Measured properties

## Te (A8)
Experimental results
density: 6.2 g/cm³

## MnOOH (groutite, given as specific gravity)
Experimental results
density: 4.2 g/cm³